Reported measurements

formula & method & Curie-Weiss temperature [K] \\
\hline
EuZn2As2 (powder) & experiment & 20.4 \\
Mn0.05Zn0.95F2 (P42/mnm, rutile, Curie-Weiss fit 76-295 K) & experiment & -5.5 \\